Experiment gives Th (enthalpy of atomization at 298.15 K, 298.15 K) a cohesive energy of 598 kJ/mol.
Experiment gives Re (sublimation enthalpy to atoms) a cohesive energy of 774 kJ/mol.
Experiment gives Ga (standard enthalpy of atomisation) a cohesive energy of 289 kJ/mol.
Experiment gives Si (enthalpy of formation of monatomic gas at 298 K, 298 K) a cohesive energy of 452 kJ/mol.
Experiment gives Yb (standard enthalpy of atomisation) a cohesive energy of 152 kJ/mol.
Experiments find that Ba (standard enthalpy of atomization) has a cohesive energy of 182 kJ/mol.
Experiment gives Zr (standard enthalpy of atomisation at 298.15 K, 298 K) a cohesive energy of 597 kJ/mol.
Experiments find that Zn (P63/mmc, hcp, sublimation enthalpy at 298 K, 298 K) has a cohesive energy of 130 kJ/mol.
Experiments find that Ir (heat of sublimation at 25 C, 298 K) has a cohesive energy of 670 kJ/mol.
Experiments find that AlSb has a cohesive energy of 652 kJ/mol.
Experiments find that C (P63/mmc, graphite-2H, enthalpy of atomisation from thermochemical data, 298 K) has a cohesive energy of 717 kJ/mol.
Experiments find that Cr (heat of atomization) has a cohesive energy of 397 kJ/mol.
Experiment gives Cr (enthalpy of atomization) a cohesive energy of 397 kJ/mol.
Experiment gives Ta (Im-3m, bcc (A2), enthalpy of atomisation) a cohesive energy of 782 kJ/mol.
Experiment gives Er (enthalpy of atomisation at 298.15 K, 298.15 K) a cohesive energy of 317 kJ/mol.
Experiment gives C (Fd-3m, diamond, 0 K) a cohesive energy of 708 kJ/mol.
Experiment gives Li (atomization enthalpy) a cohesive energy of 162 kJ/mol.
Experiment gives Pa (atomisation enthalpy at 298 K from standard-state element, 298 K) a cohesive energy of 563 kJ/mol.
Experiment gives Xe (solid, sublimation heat) a cohesive energy of 15 kJ/mol.
Experiment gives Pb (atomisation enthalpy at 298 K, 298 K) a cohesive energy of 195 kJ/mol.
Experiments find that Tc (enthalpy of atomization at room temperature, 298 K) has a cohesive energy of 661 kJ/mol.
Experiments find that Ag (enthalpy of atomization from standard state, 298 K) has a cohesive energy of 289 kJ/mol.
Experiment gives Cs (Im-3m, bcc, sublimation enthalpy) a cohesive energy of 79 kJ/mol.
Experiments find that Mn (standard atomization enthalpy) has a cohesive energy of 279 kJ/mol.
Experiment gives Sm (atomization enthalpy at 298 K, 298 K) a cohesive energy of 207 kJ/mol.
Experiments find that Na (enthalpy of atomization at room temperature, 298 K) has a cohesive energy of 107 kJ/mol.
Experiment gives Mg (sublimation enthalpy) a cohesive energy of 150 kJ/mol.
Experiments find that Zn (atomization enthalpy at 298 K, 298 K) has a cohesive energy of 131 kJ/mol.
Experiments find that Ag2O (enthalpy of atomisation at 298.15 K, 298.15 K) has a cohesive energy of 849 kJ/mol.
Experiment gives GaAs (298 K) a cohesive energy of 651 kJ/mol.
Experiment gives Cs (standard sublimation enthalpy to gaseous atoms) a cohesive energy of 79 kJ/mol.
Experiment gives Zn (heat of sublimation) a cohesive energy of 131 kJ/mol.